According to lab measurements, NaF (for Li, 1003 to 1103 K) has an activation energy of diffusion of 3 eV.

In the laboratory, Cu (for Ni) shows an activation energy of diffusion of 2.3838 eV.

In the laboratory, Si (buried Sb layer, B-doped epitaxial layer and substrate, for Sb, 1423 to 1528 K) shows an activation energy of diffusion of 4.3971 eV.

In the laboratory, Mo (for Fe, 1273 to 1623 K) shows an activation energy of diffusion of 3.59 eV.

According to lab measurements, AuAg (tracer self-diffusion in alloy of approximately 1:1 composition, for Au) has an activation energy of diffusion of 1.9124 eV.

According to lab measurements, Ta (bcc, mean of literature values, for O) has an activation energy of diffusion of 1.1 eV.

In the laboratory, LiAgSO4 (bcc, high-temperature phase, for Li) shows an activation energy of diffusion of 0.52 eV.

According to lab measurements, Ge (for He, 1023 to 1173 K) has an activation energy of diffusion of 0.69 eV.

In the laboratory, Mg1.8Fe0.2SiO4 (olivine, at constant oxygen fugacity, for Ni, along c) shows an activation energy of diffusion of 2.2387 eV.

According to lab measurements, Si (for Li, 298 to 1623 K) has an activation energy of diffusion of 0.65 eV.

According to lab measurements, Si0.7Ge0.3 (unstrained, for Ge) has an activation energy of diffusion of 3.82 eV.

According to lab measurements, Fe (dilute, for P, 1184 to 1665 K) has an activation energy of diffusion of 2.3692 eV.

According to lab measurements, ZnS (P63mc, powder, wurtzite, reagent grade powder, 0.11 atm Zn vapor; crushed crystals differed markedly, for Zn, 993 to 1233 K) has an activation energy of diffusion of 2.7 eV.

In the laboratory, Ag (for Ag) shows an activation energy of diffusion of 1.9 eV.

In the laboratory, Ti0.82Cr0.18 (beta, for Cr, 1198 to 1473 K) shows an activation energy of diffusion of 1.9297 eV.

According to lab measurements, Si (for Au, 974 to 1574 K) has an activation energy of diffusion of 2.05 eV.

According to lab measurements, LiC6 (stage-1, ordered phase, low-temperature side of relaxation-rate maximum, for Li) has an activation energy of diffusion of 0.6 eV.

In the laboratory, Si (for In) shows an activation energy of diffusion of 3.9 eV.

In the laboratory, Fe (γ, for Fe) shows an activation energy of diffusion of 2.8187 eV.

In the laboratory, Ge (trace concentration, for Li) shows an activation energy of diffusion of 0.464 eV.

According to lab measurements, Ni (fcc, for Ni) has an activation energy of diffusion of 2.89 eV.

In the laboratory, InSb (for Ni, 713 to 783 K) shows an activation energy of diffusion of 0.25 eV.

In the laboratory, Ne (solid, for Ne, 20 K) shows an activation energy of diffusion of 0.0411 eV.

According to lab measurements, AlAs (for Al) has an activation energy of diffusion of 3.6 eV.

According to lab measurements, Nb (bcc, mean of literature values, for C) has an activation energy of diffusion of 1.5 eV.

According to lab measurements, Ta (effective, alloy with 0.8 at.% D and 0.41 at.% N, for D, 210 to 300 K) has an activation energy of diffusion of 0.16 eV.

In the laboratory, K0.61Na0.39AlSi3O8 (sanidine, diffusion normal to (001), for Sr, 998 to 1348 K) shows an activation energy of diffusion of 4.6639 eV.

In the laboratory, GaAs (for Cd, 1143 to 1423 K) shows an activation energy of diffusion of 2.4 eV.

In the laboratory, Cu (monovacancy contribution only, referred to 400 K, for Cu) shows an activation energy of diffusion of 2.09 eV.

According to lab measurements, KCl (for Cu) has an activation energy of diffusion of 1.3098 eV.

According to lab measurements, CoO (Fm-3m, NaCl structure, self-diffusion, approximate value, for Co) has an activation energy of diffusion of 1.8 eV.

In the laboratory, Fe2O3 (for O, 1173 to 1523 K) shows an activation energy of diffusion of 3.36 eV.